Laboratory data

[measured] Nb3Sn (300 K): heat capacity = 100 J/(mol K)
[measured] Cu (electrolytic copper, 273 to 293 K): heat capacity = 24.5 J/(mol K)